Measured properties

C (amorphous, film, sputtered a-C, 38% sp3, Tauc extrapolation) | experimental | optical gap 0.4 eV
ZrO2 (film, ALD film) | experimental | optical gap 5.2 eV
Bi2O3 (film, α, n-type, oxide layer grown on Bi, reflectance spectroscopy and photoconductivity) | experimental | optical gap 2.8 eV
SbSeI (optical transmission, 300 K) | experimental | optical gap 1.7 eV
CuB2O4 (I-42d, onset of charge-transfer absorption; weaker crystal-field absorption at 1.35-2.5 eV) | experimental | optical gap 3.8 eV
As2S3 (amorphous, optical absorption) | experimental | optical gap 2.3 eV
MoBi2(Se0.5Te0.5)5 (film, rhombohedral, as deposited, nanocrystalline, direct allowed plot, optical absorption Tauc plot) | experimental | optical gap 1.6 eV
NaAl(MoO4)2 (C2/c, ceramic, monoclinic, diffuse reflectance) | experimental | optical gap 4.5 eV